Experimental results

Researchers measured SiO2 (amorphous, fused silica, at 25 GHz, 298 K) and found that its static permittivity is 3.8.
When MgO (at 10 GHz, 300 K) is measured, the static permittivity is 10.
Researchers measured Pb(Mg0.2333Nb0.4667Ti0.3)O3 (pseudo-tetragonal (4mm), poled along [001], clamped, along c) and found that its static permittivity is 1240.
Researchers measured Y3Fe5O12 (garnet, commercial microwave ferrite G-113) and found that its static permittivity is 15.
When Ca0.58Nd0.28TiO3 (ceramic, microwave frequency) is measured, the static permittivity is 93.
When Be3Al2Si6O18 (beryl, at 10 kHz, along c, 298 K) is measured, the static permittivity is 6.1.
Researchers measured InAs (zincblende) and found that its static permittivity is 14.
Researchers measured BaTiO3 (single-domain, along c) and found that its static permittivity is 129.